Experiments find that NaAlSi3O8 (low albite, triclinic; x2 parallel to b, x1 perpendicular to b and c) has an elastic constant C35 of 7.1 GPa.
Experiments find that KAl3Si3O10(OH)2 (muscovite, 298 K) has an elastic constant C35 of 1.2 GPa.